Experimental results

- GaN (acceptor, C on N site, -/0 level, low temperature, for C): defect level above the valence band (lab-measured) 916 meV
- CdTe (acceptor, for Ag): defect level above the valence band (lab-measured) 108 meV
- SiC (3C, deep acceptor, C site, for B): defect level above the valence band (lab-measured) 735 meV
- InP (film, acceptor, approximate activation energy, MBE-grown at high P4 flux, for Mn): defect level above the valence band (lab-measured) 280 meV
- ZnSe (shallow acceptor, approximate, for P): defect level above the valence band (lab-measured) 90 meV
- SiC (P63mc, 6H, acceptor, for Al, 160 K): defect level above the valence band (lab-measured) 280 meV
- Ge (acceptor, for Ga): defect level above the valence band (lab-measured) 11 meV
- Ge (acceptor, for Cd): defect level above the valence band (lab-measured) 55 meV
- GaN (film, acceptor, apparent activation energy, Mg-doped p-type, for Mg): defect level above the valence band (lab-measured) 130 meV
- GaP (acceptor, Ga site, low temperature, for Cd): defect level above the valence band (lab-measured) 102 meV
- Si (acceptor, substitutional, for Tl): defect level above the valence band (lab-measured) 255 meV
- GaAs (acceptor, one of two levels, for Co): defect level above the valence band (lab-measured) 160 meV
- SiC (R3m, 15R, acceptor, second hexagonal site, for Ga): defect level above the valence band (lab-measured) 300 meV
- ZnSe (acceptor, from donor-acceptor pair luminescence, for N): defect level above the valence band (lab-measured) 111 meV
- InP (acceptor, for Zn): defect level above the valence band (lab-measured) 47 meV
- GaAs (acceptor, for Cd): defect level above the valence band (lab-measured) 34 meV
- SiC (F-43m, 3C, acceptor, for Ga): defect level above the valence band (lab-measured) 343 meV
- In0.53Ga0.47As (acceptor, for Mn): defect level above the valence band (lab-measured) 53 meV
- GaP (acceptor ionization energy, for Cd): defect level above the valence band (lab-measured) 96 meV
- ZnSe (acceptor, approximate value, for Ag): defect level above the valence band (lab-measured) 431 meV
- Si (acceptor, optical ionization energy, for Al): defect level above the valence band (lab-measured) 69 meV
- Ge (Au0 acceptor, for Au, 20 to 300 K): defect level above the valence band (lab-measured) 160 meV
- CdTe (acceptor, Te site, for N): defect level above the valence band (lab-measured) 56 meV
- GaN (hexagonal, acceptor, activation energy, approximate, for Mg): defect level above the valence band (lab-measured) 170 meV
- GaN (P63mc, wurtzite, acceptor, for Mg): defect level above the valence band (lab-measured) 260 meV
- GaAs (hole trap, hole emission activation energy, LPE, for Cu): defect level above the valence band (lab-measured) 140 meV
- SiC (P63mc, 4H, acceptor, cubic site, for B): defect level above the valence band (lab-measured) 647 meV
- Ge (donor, interstitial Au, for Au): defect level above the valence band (lab-measured) 50 meV
- Ge (acceptor ionization energy, for Tl): defect level above the valence band (lab-measured) 13 meV
- SiC (shallow boron acceptor, for B): defect level above the valence band (lab-measured) 300 meV
- Ge (substitutional, overcharged acceptor Cu+ state, binding energy of fourth hole, very low temperature (~1 K), for Cu): defect level above the valence band (lab-measured) 2 meV
- GaP (acceptor, thermal, extrapolated to zero donor concentration, for C): defect level above the valence band (lab-measured) 58 meV